Values from experiment

[experimental] GaAs (298 K): temperature slope of the gap = -0.452 meV/K
[experimental] Ga0.47In0.53As (lattice matched to InP, linear range near and above room temperature, optical absorption): temperature slope of the gap = -0.348 meV/K
[experimental] CuInTe2 (tetragonal): temperature slope of the gap = -0.32 meV/K
[experimental] Ge (thermal gap): temperature slope of the gap = -0.3 meV/K